{"formula": "Sm0.5Sr0.5CoO3 (perovskite, oxygen vacancy diffusion coefficient, not tracer; oxygen-deficient, for O, 1188 K)", "source": "lab-measured", "diffusion coefficient [cm²/s]": 8.6e-07}
{"formula": "Al0.99Cu0.01 (for Cu, 881 K)", "source": "lab-measured", "diffusion coefficient [cm²/s]": 7.92e-09}
{"formula": "Ni81P19 (amorphous, apparent, charging current 5 mA/cm2, for H, 298 K)", "source": "lab-measured", "diffusion coefficient [cm²/s]": 8.6e-11}
{"formula": "SiC (4H, effective diffusion coefficient, for N, 2723 K)", "source": "lab-measured", "diffusion coefficient [cm²/s]": 5e-12}
{"formula": "Ge (for S, 1193 K)", "source": "lab-measured", "diffusion coefficient [cm²/s]": 1e-09}
{"formula": "Zn0.181Cd0.044Ag0.775 (fcc, main ternary interdiffusion coefficient, Ag solvent-fixed frame, for Zn, 873 K)", "source": "lab-measured", "diffusion coefficient [cm²/s]": 3.3e-10}
{"formula": "Au0.1244Cu0.8756 (polycrystal, for Cu, 1133 K)", "source": "lab-measured", "diffusion coefficient [cm²/s]": 4.18e-10}
{"formula": "La0.8Sr0.2CoO3 (tracer diffusion, for O, 1173 K)", "source": "lab-measured", "diffusion coefficient [cm²/s]": 4e-08}
{"formula": "GaAs (unmasked, Ga + 1% Zn source, surface Zn 1.3e19 cm-3, for Zn, 1273 K)", "source": "lab-measured", "diffusion coefficient [cm²/s]": 7e-11}
{"formula": "Zr (P63/mmc, α, random crystal orientation, for Cu, 993 K)", "source": "lab-measured", "diffusion coefficient [cm²/s]": 3.5e-09}
{"formula": "Fe0.88Zn0.12 (Im-3m, α, chemical interdiffusion coefficient, for Zn, 1000 K)", "source": "lab-measured", "diffusion coefficient [cm²/s]": 5.85e-12}
{"formula": "LiNi0.5Mn1.5O4 (powder, spinel, apparent, composite battery electrode, at Ni3+/Ni4+ redox peak (partly delithiated), for Li)", "source": "lab-measured", "diffusion coefficient [cm²/s]": 2.05e-10}
{"formula": "NaAlSi3O8 (albite, for Na, 868 K)", "source": "lab-measured", "diffusion coefficient [cm²/s]": 8e-13}
{"formula": "Cu2Se (for Cu, 298 K)", "source": "lab-measured", "diffusion coefficient [cm²/s]": 2e-06}
{"formula": "Mo0.08U0.92 (γ, intrinsic (partial) coefficient, for Mo, 1273 K)", "source": "lab-measured", "diffusion coefficient [cm²/s]": 5e-09}
{"formula": "AgBr (0-0.1 mol% Pb, for Pb, 622 K)", "source": "lab-measured", "diffusion coefficient [cm²/s]": 2e-08}
{"formula": "La0.9Sr0.1CoO3 (tracer, oxygen-deficient (3-delta), pO2 4.5 kPa, for O, 1173 K)", "source": "lab-measured", "diffusion coefficient [cm²/s]": 3e-09}
{"formula": "AgBr (average over 2-4 mol% Pb2+, for Pb, 473 K)", "source": "lab-measured", "diffusion coefficient [cm²/s]": 1e-08}
{"formula": "W (self-diffusion, for W, 1705 K)", "source": "lab-measured", "diffusion coefficient [cm²/s]": 3.17e-18}
{"formula": "Au0.75Pd0.25 (partial (intrinsic) coefficient in chemical gradient, for Au, 1313 K)", "source": "lab-measured", "diffusion coefficient [cm²/s]": 4.28e-10}
{"formula": "Fe (γ, about 0.08 at% N, for N, 1621 K)", "source": "lab-measured", "diffusion coefficient [cm²/s]": 3.1e-06}
{"formula": "SiO2 (amorphous, vitreous silica, for Li, 1273 K)", "source": "lab-measured", "diffusion coefficient [cm²/s]": 1e-06}
{"formula": "Ag2S (β, for S, 452 K)", "source": "lab-measured", "diffusion coefficient [cm²/s]": 3.6e-13}
{"formula": "Co0.355Ni0.354Fe0.291 (ternary interdiffusion, main coefficient, Fe as solvent, for Co, 1588 K)", "source": "lab-measured", "diffusion coefficient [cm²/s]": 6.5e-10}
{"formula": "Fe (γ, for C, 1193 K)", "source": "lab-measured", "diffusion coefficient [cm²/s]": 1.5e-07}
{"formula": "LiMnPO4 (film, olivine, chemical diffusion coefficient, PLD film cathode, for Li)", "source": "lab-measured", "diffusion coefficient [cm²/s]": 3e-17}
{"formula": "Ni (for Fe, 1473 K)", "source": "lab-measured", "diffusion coefficient [cm²/s]": 2.4e-10}
{"formula": "Co1.16Fe1.84O4 (self-diffusion, depends on oxygen pressure, for Co, 1453 K)", "source": "lab-measured", "diffusion coefficient [cm²/s]": 2.5e-10}
{"formula": "GaAs (effective value at surface Zn concentration about 1e20 cm-3, 10 s rapid thermal pulse, from junction depth, for Zn, 1098 K)", "source": "lab-measured", "diffusion coefficient [cm²/s]": 2e-10}
{"formula": "Fe (2.2 at% C, for C, 1273 K)", "source": "lab-measured", "diffusion coefficient [cm²/s]": 3.7e-07}
{"formula": "Ti (α, chemical diffusion, for V, 973 K)", "source": "lab-measured", "diffusion coefficient [cm²/s]": 4.7e-15}
{"formula": "Zn (for Zn, 613 K)", "source": "lab-measured", "diffusion coefficient [cm²/s]": 8.1e-10}